Values from experiment

Measurements on Pb (sublimation enthalpy to monatomic gas at 298 K, 298 K) yield a cohesive energy of 47 kcal/mol.
Measurements on In (heat of formation of gaseous atoms) yield a cohesive energy of 58 kcal/mol.
Measurements on Li2S (experimental atomization energy per formula unit) yield a cohesive energy of 248 kcal/mol.
By experiment, one obtains for C (atomisation enthalpy at 298 K, 298 K) a cohesive energy of 172 kcal/mol.